Measured properties

Sr (fcc) | experimental | unit cell a = 6.08 Å
CrBe2 (P63/mmc, MgZn2 type (C14)) | experimental | unit cell a = 4.24 Å, c = 6.92 Å
Mg3Mn3B2O10 (pinakiolite, cell setting with beta near 96 deg) | experimental | unit cell b = 5.98 Å, c = 5.36 Å
Ni3N (hexagonal, hcp nickel subcell) | experimental | unit cell a = 2.67 Å, c = 4.31 Å
In2.9Mo15Se19 (P63/m, In3Mo15Se19 type) | experimental | unit cell a = 9.8 Å, c = 19.49 Å
TaS2 (R3m, 6R) | experimental | unit cell a = 3.34 Å
Cs5Mo21Se23 (P63/m) | experimental | unit cell a = 9.65 Å, c = 29.94 Å
K2OsO2Cl4 (I4/mmm, tetragonal) | experimental | unit cell a = 6.99 Å, c = 8.75 Å
SrNi(CN)4(H2O)5 (monoclinic) | experimental | unit cell a = 10.35 Å, b = 15.21 Å, c = 7.29 Å
K2Sn(OH)6 (R-3, Na2Sn(OH)6 type) | experimental | unit cell c = 12.8 Å
VTe (P63/mmc, B8_1) | experimental | unit cell a = 3.98 Å, c = 6.13 Å
Ta2N (hexagonal) | experimental | unit cell a = 3.04 Å, c = 4.91 Å
CsTlI4 | experimental | unit cell a = 7.31 Å, b = 18.7 Å, c = 8.48 Å
LiMnCrO4 (Fd-3m, spinel) | experimental | unit cell a = 8.19 Å
K3Na(SO4)2 (P-3m1, aphthitalite) | experimental | unit cell a = 5.66 Å, c = 7.3 Å
BaS (Fm-3m, rock-salt) | experimental | unit cell a = 6.39 Å
Ti0.911Mo0.089 (Im-3m, polycrystal, β (bcc), water quenched from 800 C, trace omega phase, 16.25 wt% Mo) | experimental | unit cell a = 3.26 Å
Bi (rhombohedral) | experimental | unit cell a = 4.55 Å, c = 11.86 Å
HfFeGe (P-62m, ZrNiAl type) | experimental | unit cell a = 6.56 Å, c = 3.72 Å
ThC (Fm-3m, NaCl type) | experimental | unit cell a = 5.33 Å
Sr5Al5Si21N35O2 | experimental | unit cell a = 23.61 Å, b = 7.49 Å, c = 9.06 Å
NiSe2 (Pa-3, C2) | experimental | unit cell a = 5.97 Å
Y3Fe5O11F (Ia-3d, garnet) | experimental | unit cell a = 12.36 Å
TiN (Fm-3m, cubic) | experimental | unit cell a = 4.24 Å